Values from experiment

Task: give the experimental result for Al (500 K).
Answer: linear thermal expansion coefficient 26.8 10⁻⁶/K

Q: What linear thermal expansion coefficient has been measured for Gd2O3 (303 to 1113 K)?
A: 10 10⁻⁶/K.

Task: give the experimental result for Be (polycrystal, commercially pure grade, up to 1.5% BeO).
Answer: linear thermal expansion coefficient 11.3 10⁻⁶/K

Q: What linear thermal expansion coefficient has been measured for SiC (4H)?
A: 5.12 10⁻⁶/K.

Task: give the experimental result for CuAlTe2 (I-42d, powder, chalcopyrite, along a, 298 K).
Answer: linear thermal expansion coefficient 10.86 10⁻⁶/K

Task: give the experimental result for SiO2 (low tridymite, monoclinic, 273 to 373 K).
Answer: linear thermal expansion coefficient 21 10⁻⁶/K

Q: What linear thermal expansion coefficient has been measured for KH2AsO4 (KDP type, along c, 223 to 323 K)?
A: 47.1 10⁻⁶/K.

Task: give the experimental result for Ca (700 K).
Answer: linear thermal expansion coefficient 24 10⁻⁶/K

Q: What linear thermal expansion coefficient has been measured for VC (Fm-3m, NaCl type)?
A: 6.5 10⁻⁶/K.

Q: What linear thermal expansion coefficient has been measured for SiO2 (amorphous, film, thermally grown)?
A: 0.35 10⁻⁶/K.

Q: What linear thermal expansion coefficient has been measured for B4C (mean, 293 to 973 K)?
A: 4.5 10⁻⁶/K.

Q: What linear thermal expansion coefficient has been measured for Al (mean from 70 F, 294 to 589 K)?
A: 25.56 10⁻⁶/K.

Task: give the experimental result for Y3Fe5O12 (microwave ferrite substrate).
Answer: linear thermal expansion coefficient 10 10⁻⁶/K

Task: give the experimental result for Th (mean from 20 °C, 293 to 373 K).
Answer: linear thermal expansion coefficient 10.5 10⁻⁶/K

Task: give the experimental result for BeO (ceramic, 99.5% pure).
Answer: linear thermal expansion coefficient 6.9 10⁻⁶/K

Task: give the experimental result for SiO2 (quartz, along c).
Answer: linear thermal expansion coefficient 7.07 10⁻⁶/K

Q: What linear thermal expansion coefficient has been measured for AlN (ceramic, 200 W/m/K grade substrate, 313 to 1073 K)?
A: 5.2 10⁻⁶/K.

Task: give the experimental result for Er (P63/mmc, hcp, 298 K).
Answer: linear thermal expansion coefficient 12.2 10⁻⁶/K

Task: give the experimental result for Zn (P63/mmc, hcp).
Answer: linear thermal expansion coefficient 30 10⁻⁶/K

Q: What linear thermal expansion coefficient has been measured for Nb2SnC (average over a and c axes)?
A: 9.3 10⁻⁶/K.

Q: What linear thermal expansion coefficient has been measured for MoC (293 to 1273 K)?
A: 6.4 10⁻⁶/K.

Task: give the experimental result for CeS1.4 (with 1.5 at% Zr impurity, 293 to 1273 K).
Answer: linear thermal expansion coefficient 12.5 10⁻⁶/K

Q: What linear thermal expansion coefficient has been measured for Zn (293 to 473 K)?
A: 33 10⁻⁶/K.

Q: What linear thermal expansion coefficient has been measured for SiC (ceramic, mean up to the stated temperature)?
A: 5.5 10⁻⁶/K.